- Ni2PSn (powder, T5, Ni2PSn type): unit cell (experimental) b = 3.593 Å
- KNiCrF6 (tetragonal tungsten bronze type, high-pressure phase): unit cell (experimental) a = 12.41 Å, c = 3.894 Å
- Cu2ZnSiS4 (α, orthorhombic): unit cell (experimental) a = 7.435 Å
- LaAlO3 (pseudocubic, pseudocubic cell): unit cell (experimental) a = 3.788 Å
- TlSbF6 (TlSbF6 type): unit cell (experimental) a = 7.67 Å, c = 7.95 Å
- LaNi3.2Ga1.8 (HoNi2.6Ga2.4 type): unit cell (experimental) a = 8.81 Å, c = 4.2 Å
- Pt0.3Ta0.7 (P42/mnm, sigma): unit cell (experimental) a = 9.93 Å, c = 5.15 Å
- Mg2Ni (P6222): unit cell (experimental) c = 13.3 Å
- FeAl2(PO4)2(OH)2 (scorzalite): unit cell (experimental) a = 7.15 Å, b = 7.31 Å, c = 7.25 Å
- LiNbO3 (stoichiometric): unit cell (experimental) a = 5.147 Å, c = 13.856 Å
- Ni3V2O8 (powder, orthorhombic Cmca, 298 K): unit cell (experimental) a = 5.928 Å, b = 11.384 Å, c = 8.241 Å
- YAu2In (Pm-3m, CsCl type): unit cell (experimental) a = 3.443 Å
- Fe3Al4(PO4)4(OH)6(H2O)2 (gormanite): unit cell (experimental) a = 11.79 Å, b = 5.11 Å, c = 13.57 Å
- ThMn12 (b.c. tetragonal): unit cell (experimental) a = 8.74 Å, c = 4.95 Å
- Pb3SeO5 (orthorhombic): unit cell (experimental) b = 10.715 Å
- Ag8SiTe6 (P4232, γ, 293 K): unit cell (experimental) a = 11.515 Å
- Li4Mo6S8: unit cell (experimental) a = 9.73 Å, c = 10.53 Å
- LiAg (CsCl type): unit cell (experimental) a = 3.174 Å
- TmB15.5CN (trigonal): unit cell (experimental) a = 5.58 Å, c = 10.85 Å
- InFeMnO4 (R-3m, (1,1)-type): unit cell (experimental) c = 26.01 Å
- TmCo0.6Ni0.4 (I41/amd, MoB type): unit cell (experimental) a = 3.88 Å, c = 20.59 Å
- RaI2 (BaI2 type, orthorhombic): unit cell (experimental) a = 5.42 Å, b = 9.22 Å, c = 10.93 Å
- Cu0.617Zn0.383 (Fm-3m, fcc (A1), solubility limit of solid solution): unit cell (experimental) a = 3.692 Å
- Na2Pt4Se6 (P63mc): unit cell (experimental) a = 7.346 Å, c = 11.618 Å
- Cs2Zn(N3)4: unit cell (experimental) a = 21.98 Å, b = 6.79 Å, c = 7.45 Å
- Cu2(MoO4)(SeO3): unit cell (experimental) a = 8.148 Å, b = 9.023 Å, c = 8.392 Å
- UIn3 (Pm-3m, AuCu3 type, given as U-U distance): unit cell (experimental) a = 4.61 Å
- C (P63/mmc, hexagonal graphite, average of several determinations, 293 K): unit cell (experimental) a = 2.461 Å, c = 6.709 Å
- LaCoO3 (tetragonal, low-temperature phase, tetragonal microstructure): unit cell (experimental) a = 3.84 Å, c = 11.81 Å
- Nb3I8 (R-3m, β): unit cell (experimental) a = 7.6 Å, c = 41.715 Å
- Ca3SiO5 (monoclinic, stabilised by dissolved Al2O3 and MgO): unit cell (experimental) a = 33.08 Å, b = 7.07 Å, c = 18.56 Å
- LuBr3(H2O)6 (monoclinic): unit cell (experimental) a = 9.902 Å, b = 6.678 Å, c = 8.024 Å